[lab-measured] TaB2 (hexagonal, 0.1 kgf load): Knoop hardness = 2615 kgf/mm²
[lab-measured] Te: Knoop hardness = 18.4 kgf/mm²
[lab-measured] TiN (cubic): Knoop hardness = 1770 kgf/mm²
[lab-measured] MnS (Fm-3m, (110) face, rocksalt, along [1-11]): Knoop hardness = 142 kgf/mm²
[lab-measured] SiC (ceramic, pressureless-sintered, commercial): Knoop hardness = 2800 kgf/mm²
[lab-measured] B13P2 (100 g load): Knoop hardness = 3800 kgf/mm²
[lab-measured] CaCO3 (calcite, approximate value): Knoop hardness = 140 kgf/mm²
[lab-measured] SiC (100 g load, black crystal): Knoop hardness = 2839 kgf/mm²
[lab-measured] VC ((001) face, along [100], 623 K): Knoop hardness = 1390 kgf/mm²
[lab-measured] AgCl (cubic): Knoop hardness = 9.5 kgf/mm²
[lab-measured] GaAs (100 g load, average over orientations): Knoop hardness = 590 kgf/mm²
[lab-measured] WSi2 (tetragonal, 25-1000 g load): Knoop hardness = 1350 kgf/mm²
[lab-measured] Al2O3 (R-3c, corundum): Knoop hardness = 2200 kgf/mm²
[lab-measured] Ca10(PO4)6(OH)2 (ceramic, hydroxyapatite, sintered between 1000 and 1200 C): Knoop hardness = 480 kgf/mm²
[lab-measured] Be2C: Knoop hardness = 2410 kgf/mm²
[lab-measured] C (diamond, synthetic abrasive): Knoop hardness = 7000 kgf/mm²